Measured properties

composition & method & Curie-Weiss temperature [K] \\
\hline
GdB6 & experiment & -60 \\
Ho2O2S (P-3m1) & experiment & -8 \\
Mn2P2O7 (195 to 770 K) & experiment & -23 \\
HoRhIn5 (along [001]) & experiment & 4.2 \\
VCl3 & experiment & -30.1 \\
Er & experiment & 42 \\
YbB6 (fitted at 623-1033 K) & experiment & -2 \\
CoTiO3 (R-3) & experiment & -9.3 \\
Tb0.2Gd0.8Al2 & experiment & 160 \\
Cs2MnCoF6 (12R) & experiment & -61 \\
EuRh2Si2 & experiment & 22 \\
CsO2 (III) & experiment & -28 \\
K5V3F14 (fit over 60-190 K) & experiment & -45 \\
FeO (fit above 198 K; probably not exactly stoichiometric) & experiment & -570 \\
FeS (hexagonal layer) & experiment & -857 \\
MnS2 (Pa-3, hauerite (pyrite type), fit above 300 K) & experiment & -592 \\
K2UF6 & experiment & -108 \\
Fe0.6005Co0.3995Cl2 (along c) & experiment & 15.51 \\
Mn2GeO4 (Pnma, powder, α, olivine, Curie-Weiss fit above 60 K) & experiment & -162 \\
PrN (Fm-3m, ceramic, B1, sintered powder) & experiment & 0 \\
Ba2YReO6 (Fm-3m, double perovskite) & experiment & -480 \\
TbFeO3 (Pnma, Curie-Weiss fit) & experiment & -138.6 \\
Gd80Au20 (amorphous) & experiment & 165 \\
Gd (α, fit over 418-623 K) & experiment & 302 \\